The conduction band of Sr₂ZnSn₂OS₆ lies approximately 3.52 eV above its valence band. It takes approximately 1.9 eV to lift an electron across the bandgap of La₅Ti₂CuS₅O₇.